Values from experiment

composition, source, piezoelectric coefficient e36 [C/m²]
KH2PO4 (153 K), experimental, 0.69